Measurements on PbTe (Fm-3m, altaite, 250 K) yield a thermal conductivity of 2.5 W/(m K). Measurements on SiC (ceramic, sintered substrate) yield a thermal conductivity of 270 W/(m K).